- Fe2O3 (hematite, relative to alpha-Fe, natural mineral, for Fe, 298 K): isomer shift (experimental) 0.32 mm/s
- Au (dilute 57Co/57Fe impurity in host, against iron metal at room temperature, for Fe): isomer shift (experimental) 0.62 mm/s
- Ho13.5Fe44.5B42 (relative to α-Fe, for Fe, 4.2 K): isomer shift (experimental) 0.15 mm/s